When Cu2O (Γ4- (Γ15-) mode) is measured, the highest zone-centre phonon is 79 meV.